Experimental results

[experimental] Cu (cubic, adiabatic, 298 K): elastic constant C11 = 169 GPa
[experimental] BeAl2O4 (chrysoberyl, Cr-doped): elastic constant C11 = 432 GPa
[experimental] NaCl (cubic, 298 K): elastic constant C11 = 49 GPa
[experimental] Mg0.84Fe0.16SiO3 (orthorhombic): elastic constant C11 = 230 GPa